composition, source, refractive index
"TiO2 (I41/amd, anatase, visible light, along c, 300 K)", experimental, 2.48